Values from experiment

| formula | density [g/cm³], experimental |
|---|---|
| Cu5FeS4 (P-421c, bornite) | 5.09 |
| MnSe2O5 (Pbcn, ZnSe2O5 type) | 4.2 |